Laboratory data

compound, source, quadrupole splitting [mm/s]
"Y0.9995Gd0.0005Ba2(Cu0.99Fe0.01)3O6.02 (powder, species A, Fe at Cu(1) site, for Fe, 298 K)", measured, 1.8
"NaVTeO5 (for Te, 80 K)", measured, 6.7
"FeSi (P213, epsilon, for Fe, 850 K)", measured, 0.22
"FeGa2O4 (Fd-3m, spinel, black, 48 h in vacuum at 1000 °C, for Fe, 77 K)", measured, 2.3
"Ce1.117Fe4B4 (for Fe, 300 K)", measured, 0.53
"FeCl2(H2O)4 (for Fe, 100 K)", measured, 3.1
"ZnFe2O4 (octahedral Fe3+, for Fe)", measured, 0.48
"Fe(PO2F2)3 (for Fe, 78 K)", measured, 0.35
"(Mg0.84Fe0.16)2SiO4 (β, wadsleyite, minor Fe3+; quenched from 15.5 GPa, for Fe, 298 K)", measured, 0.37
"CoFeF5(H2O)2 (Fe3+ site, for Fe, 297 K)", measured, 0.55
"CaMg0.2Fe0.8Si2O6 (hedenbergite, Fe2+, natural clinopyroxene, for Fe, 82 K)", measured, 2.8
"FeN0.105 (austenite (fcc), Fe with 2 N in first shell, m in second; ordered-structure fit, for Fe)", measured, 0.95